compound, source, breakdown field [MV/cm]
Si (avalanche critical field), experimental, 0.3